Laboratory data

[measured] (NH4)2FeCl5(H2O) (at 589 nm, kremersite, middle principal value): refractive index = 1.8
[measured] Mg3Si4O10(OH)2 (at 589 nm, talc, greatest principal value): refractive index = 1.6
[measured] MgCO3(H2O)3 (at 589 nm, nesquehonite, least principal value): refractive index = 1.4
[measured] BaSO4 (at 589 nm, orthorhombic, greatest principal value, 298 K): refractive index = 1.6
[measured] KFe4(OH)4(AsO4)3(H2O)6 (at 589 nm, pharmacosiderite, cubic): refractive index = 1.7
[measured] Si (at 190.7 nm): refractive index = 0.85
[measured] Mg3Al2(SiO4)3 (Ia-3d, at 589 nm, pyrope garnet, approximate, natural mineral): refractive index = 1.7
[measured] NH4NO3 (at 589 nm, ammonia-niter, middle principal value): refractive index = 1.6
[measured] InSb (at 10600 nm, coarsely rounded value): refractive index = 4
[measured] Ce(NO3)3 (at 589 nm): refractive index = 1.6
[measured] (NH4)2PtCl4 (at 589 nm, in the basal plane): refractive index = 1.7
[measured] NH4Ni(NH3)3(SCN)3 (least principal value): refractive index = 1.6
[measured] Si (amorphous, at 193 nm, 298 K): refractive index = 1
[measured] Pb5(PO4)3Cl (at 589 nm, pyromorphite, anisotropic crystal): refractive index = 2.1
[measured] Na3AsO4(H2O)12 (at 589 nm, in the basal plane, 298 K): refractive index = 1.5
[measured] YLiF4 (I41/a, at 700 nm, Nd-doped laser crystal, along c): refractive index = 1.5
[measured] Ca4Al2O7(H2O)13 (at 589 nm, C4AH13, in the basal plane): refractive index = 1.5
[measured] SnS2 (along c): refractive index = 2.2
[measured] Ca1.98Al1.93Mn1.11Si2.98O12(OH) (at 589 nm, epidote, synthetic, middle principal value): refractive index = 1.8
[measured] LiF (at 17860 nm): refractive index = 0.16
[measured] KNbO3 (at 532.1 nm, point group mm2, least principal value): refractive index = 2.2
[measured] InSb (F-43m, at 7000 nm, zincblende): refractive index = 4.2
[measured] Al2O3 (sapphire): refractive index = 1.7
[measured] Na8Al6Si6O24Cl2 (P-43n, at 589 nm, sodalite): refractive index = 1.5